{"formula": "Y2.7Ce0.3Fe5O12 (Fe at octahedral 16a site only)", "source": "lab-measured", "Debye temperature [K]": 380}
{"formula": "Si (Fd-3m, diamond, 0 K)", "source": "lab-measured", "Debye temperature [K]": 647}
{"formula": "K (low-temperature limit, calorimetric)", "source": "lab-measured", "Debye temperature [K]": 91}
{"formula": "CoSb3 (polycrystal, skutterudite)", "source": "lab-measured", "Debye temperature [K]": 307}
{"formula": "Ba8Ni2.8Si43.2 (clathrate type-I, calorimetric)", "source": "lab-measured", "Debye temperature [K]": 474}
{"formula": "W (zero-temperature value, extrapolated from 4 K, elastic)", "source": "lab-measured", "Debye temperature [K]": 384}
{"formula": "Si (at T about half the Debye temperature, calorimetric)", "source": "lab-measured", "Debye temperature [K]": 630}
{"formula": "LiF (from measured elastic constants extrapolated from 4.2 K to 0 K, elastic, 0 K)", "source": "lab-measured", "Debye temperature [K]": 734}
{"formula": "Li2WO4 (uncertainty 40 K, diffraction)", "source": "lab-measured", "Debye temperature [K]": 205}
{"formula": "Cu50Zr50 (amorphous)", "source": "lab-measured", "Debye temperature [K]": 231}
{"formula": "KCl0.62Br0.38 (calorimetric)", "source": "lab-measured", "Debye temperature [K]": 202}
{"formula": "Ta (resistivity)", "source": "lab-measured", "Debye temperature [K]": 210}
{"formula": "ZrZn2 (amorphous, as-sputtered, pressed pellet, non-magnetic, calorimetric)", "source": "lab-measured", "Debye temperature [K]": 198}
{"formula": "Si (from heat capacity near half the Debye temperature, calorimetric)", "source": "lab-measured", "Debye temperature [K]": 630}
{"formula": "CsBr (Pm-3m, CsCl structure, from Debye-Waller factors, diffraction, 298 K)", "source": "lab-measured", "Debye temperature [K]": 123}
{"formula": "RbBr", "source": "lab-measured", "Debye temperature [K]": 136}
{"formula": "Si (approximate)", "source": "lab-measured", "Debye temperature [K]": 640}
{"formula": "Na0.62WO3 (cubic, Hill average of single-crystal elastic constants, elastic, 508 K)", "source": "lab-measured", "Debye temperature [K]": 592}
{"formula": "Pd (from data between half the Debye temperature and the Debye temperature, calorimetric)", "source": "lab-measured", "Debye temperature [K]": 300}
{"formula": "Si (from low-temperature heat capacity, calorimetric)", "source": "lab-measured", "Debye temperature [K]": 645}
{"formula": "Pb", "source": "lab-measured", "Debye temperature [K]": 84}
{"formula": "VO1.995 (from Cp at 50-100 K using Debye function tables, calorimetric, 50 to 100 K)", "source": "lab-measured", "Debye temperature [K]": 840}
{"formula": "Pb (fit to specific heat at temperatures near the Debye temperature, calorimetric)", "source": "lab-measured", "Debye temperature [K]": 90}
{"formula": "Eu (low-temperature limit)", "source": "lab-measured", "Debye temperature [K]": 118}
{"formula": "Mg5Ga2 (polycrystal, orthorhombic, resistivity)", "source": "lab-measured", "Debye temperature [K]": 200}
{"formula": "Si (listed as high-temperature value)", "source": "lab-measured", "Debye temperature [K]": 645}
{"formula": "Al (low-temperature limit, normal state, calorimetric)", "source": "lab-measured", "Debye temperature [K]": 418}
{"formula": "CuAlTe2 (I-42d, chalcopyrite)", "source": "lab-measured", "Debye temperature [K]": 303}
{"formula": "KI", "source": "lab-measured", "Debye temperature [K]": 132}
{"formula": "Hg (solid)", "source": "lab-measured", "Debye temperature [K]": 72}
{"formula": "Pr (low-temperature limit (0 K))", "source": "lab-measured", "Debye temperature [K]": 152}
{"formula": "Al62Cu25.5Fe12.5 (powder, icosahedral quasicrystal, from Fe centre shift, fit up to 1100 K)", "source": "lab-measured", "Debye temperature [K]": 580}